Experimental results

Measurements on KBr (at 434 nm) yield a refractive index of 1.5814.
By experiment, one obtains for NaFe3Al6Si6B3O30F (R3m, at 589 nm, buergerite, in the basal plane) a refractive index of 1.735.
By experiment, one obtains for KH2PO4 (at 200 nm, absolute, relative to vacuum, along c, 297.95 K) a refractive index of 1.5639.
Measurements on GaAs (at 1500 nm) yield a refractive index of 3.38.
Measurements on Al2O3 (R-3c, at 589 nm, corundum, least principal value, 293 K) yield a refractive index of 1.761.
Measurements on BeMg3Al8O16 (at 589 nm, taaffeite, natural gem, Burma, in the basal plane) yield a refractive index of 1.72.
By experiment, one obtains for ScPO4(H2O)2 (at 589 nm, kolbeckite, middle principal value) a refractive index of 1.59.
Measurements on InSb (F-43m, zincblende, 300 K) yield a refractive index of 4.
Measurements on TiO2 (P42/mnm, rutile, in the basal plane) yield a refractive index of 2.453.
By experiment, one obtains for LiNbO3 (at 3390 nm, trigonal (3m), in the basal plane) a refractive index of 2.147.
By experiment, one obtains for BaF2 (ceramic, at 3000 nm, hot-pressed) a refractive index of 1.46.
Measurements on Cu3AsS4 (enargite, greatest principal value) yield a refractive index of 3.14.
By experiment, one obtains for NaAlSi3O8 (at 589 nm, albite, single value for birefringent crystal) a refractive index of 1.53.
By experiment, one obtains for ZnO (P63mc, at 1550 nm, wurtzite, telecom C-band, in the basal plane) a refractive index of 1.93.
By experiment, one obtains for Si (Fd-3m, diamond, 298 K) a refractive index of 3.5.
By experiment, one obtains for BeO (at 532 nm, along c) a refractive index of 1.7376.
By experiment, one obtains for CdS (at 515 nm, hexagonal, 6mm, along c) a refractive index of 2.726.
By experiment, one obtains for Na3MnPO4CO3 (at 589 nm, least principal value) a refractive index of 1.521.
By experiment, one obtains for CaMnSiO4 (at 589 nm, glaucochroite, least principal value) a refractive index of 1.699.
Measurements on TiO2 (Pbca, at 500 nm, brookite) yield a refractive index of 2.6.
By experiment, one obtains for SnTe (rock salt, 300 K) a refractive index of 6.5.
Measurements on Mg2SiO4 (at 589 nm, forsterite, greatest principal value, 298 K) yield a refractive index of 1.669.
By experiment, one obtains for NaKZrSi3O9(H2O)2 (Pna21, at 589 nm, georgechaoite, greatest principal value) a refractive index of 1.606.
Measurements on NaCrSi2O6 (C2/c, at 589 nm, ureyite, greatest principal value) yield a refractive index of 1.762.